Laboratory data

Experiments find that MgAl2O4 (Fd-3m, spinel, from specific gravity) has a density of 3.58 g/cm³. Experiment gives Ca2Al2SiO6(OH)2 (kamaishilite, calculated from X-ray cell) a density of 2.82 g/cm³. Experiments find that P (red) has a density of 2.296 g/cm³. Experiments find that Co3(AsO4)2(H2O)8 (erythrite) has a density of 3.18 g/cm³. Experiments find that AgFe2S3 (Pmmn, argentopyrite, calculated from measured cell) has a density of 4.27 g/cm³. Experiments find that EuY2S4 (I-43d, Th3P4 type) has a density of 5 g/cm³. Experiment gives Mg2Si2O6 (P21/c, clinoenstatite) a density of 3.188 g/cm³. Experiments find that SnO2 (cassiterite, mean value for mineral) has a density of 7.02 g/cm³. Experiments find that CsLuO2 has a density of 7.8 g/cm³. Experiment gives Li2PrP2 (hexagonal, X-ray density) a density of 3.45 g/cm³. Experiment gives Pd77.5Cu6Si16.5 (amorphous, structurally relaxed melt-spun ribbon) a density of 10.51 g/cm³. Experiments find that InCeS3 (Pbam, orthorhombic) has a density of 4.78 g/cm³.